Experimental results

When Cu2CoGeS4 (tetragonal) is measured, the unit cell is a = 5.306 Å.
Researchers measured La0.65Ca0.3K0.05MnO3 (polycrystal, orthorhombic perovskite, 298 K) and found that its unit cell is a = 5.447 Å, b = 5.462 Å, c = 7.739 Å.
When RbReO4 (I41/a, scheelite) is measured, the unit cell is a = 5.803 Å, c = 13.167 Å.
When InP (sphalerite, 912 K) is measured, the unit cell is a = 5.887 Å.